By experiment, one obtains for SiC (P63mc, 4H, low doping, along c, 298 K) an electron mobility of 1200 cm²/(V s).

Measurements on Mg2Ge (approximate, Hall, 300 K) yield an electron mobility of 170 cm²/(V s).